Values from experiment

## CaGeO3 (perovskite, adiabatic aggregate value)
Measured results
bulk modulus: 198 GPa

## U (polycrystal, extruded in γ phase, tested at room temperature, 298 K)
Measured results
bulk modulus: 116 GPa